Laboratory data

As measured, Ti (polycrystal, β, low-energy term of two-exponential fit, for Sn, 1223 to 1873 K) is found to have a diffusion prefactor D0 of 0.00038 cm²/s. Nb (low-energy term of two-exponential fit, for Nb, 1353 to 2693 K) was studied experimentally, and its diffusion prefactor D0 equals 0.008 cm²/s. Ni (above Curie temperature, for H) was studied experimentally, and its diffusion prefactor D0 equals 0.0069 cm²/s. As measured, PbTe (p-type, for Pb, 523 to 773 K) is found to have a diffusion prefactor D0 of 2.9e-05 cm²/s. As measured, Fe (polycrystal, α, for Mo, 1023 to 1148 K) is found to have a diffusion prefactor D0 of 7800 cm²/s. As measured, GaAs (low doping, neutral-vacancy term, for S) is found to have a diffusion prefactor D0 of 0.019 cm²/s. NaCl (high impurity concentration limit, for Zn, 823 to 1053 K) was studied experimentally, and its diffusion prefactor D0 equals 0.00015 cm²/s. Si (listed as H2, for H, 1273 to 1473 K) was studied experimentally, and its diffusion prefactor D0 equals 0.0094 cm²/s. Co0.89Ni0.11 (polycrystal, paramagnetic region, for Co, 1417 to 1570 K) was studied experimentally, and its diffusion prefactor D0 equals 0.21 cm²/s. As measured, V (bcc, dilute limit, lower of two temperature ranges, for H) is found to have a diffusion prefactor D0 of 0.00031 cm²/s. Fe0.94Zn0.06 (interdiffusion, for Zn, 1068 to 1169 K) was studied experimentally, and its diffusion prefactor D0 equals 11 cm²/s. As measured, Cu (chemical diffusion, dilute solute, for O, 873 to 1223 K) is found to have a diffusion prefactor D0 of 0.0748 cm²/s. As measured, Fe0.946Cr0.054 (polycrystal, for Fe, 1223 to 1473 K) is found to have a diffusion prefactor D0 of 0.41 cm²/s. As measured, V (Im-3m, bcc, for N) is found to have a diffusion prefactor D0 of 0.0092 cm²/s. As measured, Fe0.9848Mo0.0152 (14C tracer, for C, 773 to 1073 K) is found to have a diffusion prefactor D0 of 20 cm²/s. As measured, Ru0.39W0.61 (σ, interdiffusion, from highest temperatures, for Ru) is found to have a diffusion prefactor D0 of 1.2e-05 cm²/s.